Experimental results

formula	static permittivity (experimental)
K0.8Na0.2NbO3 (orthorhombic, [001]c-poled multidomain, clamped (constant strain), along [001])	141
PbMoO4 (wulfenite, mineral, radio to microwave frequency, along a)	30
ZnS (polycrystal, cubic, CVD, hot isostatically pressed, multispectral grade, microwave)	8.39
CaTi0.4Mg0.2Nb0.4O3 (ceramic, microwave frequency)	48
BaCuB2O5 (ceramic, microwave frequency)	7.3
Ba3Zr0.1275Ni0.0725Zn0.885Ta1.915O9 (ceramic, perovskite, at microwave frequency)	29.7
LaAlO3 (microwave, 77 K)	24.2
Pb0.99Bi0.01ZrO3 (ceramic, orthorhombic perovskite, approximate)	110
InSe (in the basal plane, 298 K)	9.7
Na0.5K0.5NbO3 (ceramic, poled ceramic, parallel to poling field, stress-free)	500
(Mg0.6Zn0.4)0.95Co0.05TiO3 (ceramic, rhombohedral, at microwave frequencies, approximate)	19.6
Al2O3 (at 1 MHz, 298 K)	8.9